Experimental results

By experiment, one obtains for Al a melting point of 939 K. Measurements on GaSb (zincblende) yield a melting point of 973 K.